## GdMnO3 (orthorhombic, canted A-type below 19 K)
Lab-measured results
magnetic order: antiferromagnetic

## Rb2NiCl4(H2O)2
Lab-measured results
magnetic order: antiferromagnetic

## Gd0.80Y0.20 (polycrystal, easy cone of about 70 deg opening below Tc)
Lab-measured results
magnetic order: ferromagnetic

## BiFeO3 (rhombohedrally distorted perovskite, G-type, canted)
Lab-measured results
magnetic order: antiferromagnetic